Measured properties

Na4P2O7 by measurement -> heat of fusion 14 kcal/mol
Mg by measurement -> heat of fusion 2.14 kcal/mol
ICl (P21/c, β) by measurement -> heat of fusion 2.27 kcal/mol
H2O (ice) by measurement -> heat of fusion 1.45 kcal/mol
VCl4 by measurement -> heat of fusion 2.3 kcal/mol
ErCl3 by measurement -> heat of fusion 7.8 kcal/mol
Se (gray (hexagonal)) by measurement -> heat of fusion 1.5 kcal/mol
Ag (Fm-3m, fcc) by measurement -> heat of fusion 2.855 kcal/mol